Band gap
- Pb₅Sb₈S₁₇: 1.5 eV
- lead(II) sulfide: 0.41 eV
- Pb₄(BO₃)₂SO₄: 3.65 eV
- lead dioxide: 1.7 eV